By experiment, one obtains for Na a unit cell of a = 4.25 Å.
By experiment, one obtains for Cu1.79S (digenite, cubic (deformed fluorite)) a unit cell of a = 5.57 Å.
Measurements on Mg2SiO4 (Fd-3m, spinel) yield a unit cell of a = 8.08 Å.
Measurements on SrFe11.6Co0.2Ti0.2O19 (P63/mmc, powder, M-type hexaferrite) yield a unit cell of a = 5.88 Å, c = 23.02 Å.
By experiment, one obtains for MoF5 (MoF5 type) a unit cell of a = 9.61 Å, b = 14.22 Å, c = 5.16 Å.
By experiment, one obtains for MoC (P-6m2, WC type, 298 K) a unit cell of a = 2.9 Å, c = 2.81 Å.
Measurements on Na12K68Ca41(Al162Si500O1344)(H2O)705 (Im-3m, paulingite, natural, Rock Island Dam, slightly Ca-poor) yield a unit cell of a = 35.09 Å.
By experiment, one obtains for Mo8O23 a unit cell of a = 16.8 Å, b = 4.04 Å, c = 13.4 Å.
Measurements on Na2Al2Si3O10(H2O)2 (natrolite) yield a unit cell of a = 18.28 Å, b = 18.62 Å, c = 6.59 Å.
By experiment, one obtains for Rh2Al5 (powder, hexagonal) a unit cell of c = 7.85 Å.
Measurements on Ga3Ti (I4/mmm, D022) yield a unit cell of a = 3.79 Å, c = 8.73 Å.
Measurements on NaAlSi3O8 (low albite) yield a unit cell of a = 8.14 Å, b = 12.79 Å, c = 7.16 Å.
By experiment, one obtains for WSi2 (I4/mmm, tetragonal) a unit cell of a = 3.21 Å, c = 7.83 Å.
Measurements on Ni2MnIn (Fm-3m, L21, 298 K) yield a unit cell of a = 6.07 Å.
Measurements on TlBa2Ca2Cu3O9 (tetragonal Tl-1223) yield a unit cell of a = 3.85 Å, c = 15.87 Å.
By experiment, one obtains for Fe0.725Nb0.275 (P63/mmc, powder, C14 Laves, Fe-rich phase in equilibrium with gamma at 1473 K) a unit cell of a = 4.81 Å, c = 7.85 Å.
Measurements on ScGe2 (ZrSi2 type) yield a unit cell of a = 3.88 Å, b = 14.88 Å, c = 3.8 Å.
By experiment, one obtains for VS4 (patronite) a unit cell of a = 6.78 Å, b = 10.42 Å, c = 12.11 Å.
By experiment, one obtains for UOs2Al10 (YbFe2Al10 type) a unit cell of a = 9.06 Å, b = 10.26 Å, c = 9.14 Å.
Measurements on CuBr (hexagonal, high-temperature phase above 384 C) yield a unit cell of a = 4.06 Å, c = 6.66 Å.
Measurements on Na3NbO4 (monoclinic) yield a unit cell of c = 5.78 Å.
By experiment, one obtains for MnAl (P4/mmm, L1_0) a unit cell of a = 3.92 Å, c = 3.54 Å.
By experiment, one obtains for Al2Cu (I-4m2, θ') a unit cell of a = 4.04 Å, c = 5.8 Å.
By experiment, one obtains for Th0.85Pu0.15O2 (298 K) a unit cell of a = 5.57 Å.
By experiment, one obtains for HfGe2 (orthorhombic) a unit cell of a = 3.82 Å, b = 15 Å, c = 3.78 Å.
Measurements on Tl2O3 yield a unit cell of a = 10.59 Å.
By experiment, one obtains for Sm(PO3)3 (monoclinic C-form, Ic setting) a unit cell of a = 11.24 Å, b = 19.86 Å, c = 9.96 Å.
By experiment, one obtains for SrEr2S4 (CaFe2O4 type) a unit cell of a = 11.84 Å, b = 14.22 Å, c = 3.97 Å.
Measurements on KN3 (tetragonal, 298 K) yield a unit cell of a = 6.07 Å, c = 7.14 Å.
Measurements on ZnAl2S4 (P63mc, wurtzite, wurtzite form exists only above 1000 C) yield a unit cell of c = 6.14 Å.
By experiment, one obtains for Ca4Mg(B4O6(OH)6)(CO3)2 (borcarite) a unit cell of a = 17.84 Å, b = 8.38 Å, c = 4.45 Å.
Measurements on CsPbI3 (P4/mbm, β, tetragonal perovskite, high-temperature phase) yield a unit cell of a = 8.83 Å, c = 6.3 Å.